Experimental results

composition & method & elastic constant C11 [GPa] \\
\hline
Bi12GeO20 (I23) & experiment & 120 \\
ZnSe (F-43m, zinc blende) & experiment & 89.5 \\
Y3Al5O12 (garnet, 298 K) & experiment & 333.2 \\
InAs (cubic, 298 K) & experiment & 83.3 \\
Mg2Ge & experiment & 117.9 \\
NaI (295 K) & experiment & 30.3 \\
SiO2 (α-quartz, constant electric field) & experiment & 86.8 \\
NiAl & experiment & 204.6 \\
Ti0.9064Cr0.0936 (β (bcc), brine quenched) & experiment & 133.1 \\
Li & experiment & 14.8 \\
Fe (Im-3m, α, bcc, 300 K) & experiment & 230.1 \\
TlBr (180 K) & experiment & 40.56 \\
MgO (periclase, 298 K) & experiment & 296.8 \\
MgAl2O4 (spinel, 1000 K) & experiment & 266 \\
Si & experiment & 167 \\
PbMoO4 (wulfenite, 298 K) & experiment & 109 \\
Tl (P63/mmc, alpha, hcp, adiabatic, 295 K) & experiment & 40.83 \\
PbTiO3 & experiment & 235 \\
Ag & experiment & 131 \\
C (diamond) & experiment & 1080 \\
EuSe (Fm-3m, cubic, 77 K) & experiment & 116 \\
KCl0.55Br0.45 (308 K) & experiment & 36.6 \\
Si (fitted to measured unstressed surface wave velocities) & experiment & 164 \\
Al (493.2 K) & experiment & 99.69 \\
YB66 (Fm-3c, at 60 MHz, 300 K) & experiment & 380 \\
Si (598 K) & experiment & 161.5 \\
Au (293 K) & experiment & 186 \\
Al2O3 (sapphire, 298 K) & experiment & 491.1 \\
CdSe (298 K) & experiment & 74 \\
VC0.75 (film, 298 K) & experiment & 440 \\
TeO2 & experiment & 55.7 \\
NaBrO3 (298 K) & experiment & 54.5 \\